Task: give the experimental result for C0.83N0.17 (mainly sp2 bonded).
Answer: density 2.1 g/cm³

Task: give the experimental result for (BH2NH2)3 (orthorhombic, calculated from lattice parameters, 298 K).
Answer: density 0.95 g/cm³

Q: What density has been measured for Ga2O3 (α, X-ray density)?
A: 6.44 g/cm³.

Q: What density has been measured for Rh2P (Fm-3m, anti-CaF2 type)?
A: 9.13 g/cm³.